Laboratory data

composition, source, diffusion prefactor D0 [cm²/s]
"NaCl (intrinsic, above 820 K, for Na)", measured, 3.3
"ZnO (for O, 1213 to 1414 K)", measured, 1.2e-10